Values from experiment

| formula | superconducting temperature [K], lab-measured |
|---|---|
| Y2Ba5Cu8O17 (Pmm2, maximum Tc, oxygen content 17-δ) | 105 |
| Ir | 0.099 |
| Sr0.4K0.6BiO3 | 12 |
| YBa2Cu3O6.7 (powder) | 66 |
| TmBa2Cu3O7 (orthorhombic, oxygen content 7-x) | 90 |
| Ta (zero field) | 4.3 |
| BiPd (α) | 3.7 |
| Pr0.5Ca0.5Ba2Cu3O7 (film) | 43 |